Reported measurements

compound, source, bulk modulus [GPa]
"Mg2SiO4 (Pnma, powder, forsterite)", experimental, 135.7
"PbTe (equation-of-state fit to V(p), K' fixed at 4)", experimental, 45.6
"Al2O3 (R-3c, polycrystal, corundum, isothermal, 298 K)", experimental, 250.5
Cu, experimental, 138.3